Measured properties

When S (amorphous, glassy, 273 K) is measured, the bulk modulus is 7.9 GPa.
When RbCl (polycrystal, cubic, 293 K) is measured, the bulk modulus is 16 GPa.
Researchers measured Nb (Im-3m, bcc) and found that its bulk modulus is 169 GPa.
When Ru (hexagonal) is measured, the bulk modulus is 321 GPa.
Researchers measured Co2SiO4 (Fd-3m, γ (spinel), fitted together with K' = 3.1, 298 K) and found that its bulk modulus is 210 GPa.
Researchers measured KTaO3 (Pm-3m, cubic perovskite, adiabatic) and found that its bulk modulus is 235 GPa.
Researchers measured NaBr (isothermal) and found that its bulk modulus is 20.3 GPa.
Researchers measured Ge (Fd-3m, diamond, low-temperature limit) and found that its bulk modulus is 76.5 GPa.
When Ge (isotropic aggregate from single-crystal elastic constants) is measured, the bulk modulus is 76 GPa.
When CaO (Fm-3m, lime, isothermal) is measured, the bulk modulus is 112 GPa.
When Cu (Fm-3m, fcc, 300 K) is measured, the bulk modulus is 137.1 GPa.
When MgSiO3 (perovskite, adiabatic aggregate value) is measured, the bulk modulus is 246 GPa.